Reported measurements

composition	refractive index (experimental)
ZnS (ceramic, at 1800 nm, optical ceramic grade KO-2, 293 K)	2.2657
Bi2Te4O11 (P21, at 589 nm, chekhovichite, greatest principal value)	2.65
Na2Al12O19 (at 2.3e+06 nm, millimetre-wave)	3.6
Rb2Mg(SO4)2(H2O)6 (at 589 nm, monoclinic Tutton's salt, greatest principal value)	1.4779
LiF (film, evaporated film)	1.4
Ta2O5 (film, approximate, at midpoint of transparency range)	2.1
SiO2 (amorphous, at 852 nm, fused silica)	1.452
Ca2Pb3(AsO4)3Cl (P63/m, at 589 nm, hedyphane, natural Sr-bearing sample, in the basal plane)	2.03
Mn2Y(AsO4)(OH)4 (at 589 nm, retzian, least principal value)	1.777
NbSi2 (P6222, at 1549.8 nm, C40, along c)	3.179
NaI (Fm-3m, n infinity, electronic limit, no wavelength)	1.73
InN (over 900-1200 nm)	2.9
NaYSiO4 (at 589 nm, hexagonal, in the basal plane)	1.832
MgSO4(H2O)7 (at 589 nm, epsomite, anisotropic crystal)	1.46
Pb3CuCl2O2(OH)2 (P21/m, at 589 nm, chloroxiphite, greatest principal value)	2.25
TeO2 (P41212, at 589.3 nm, paratellurite, in the basal plane)	2.2738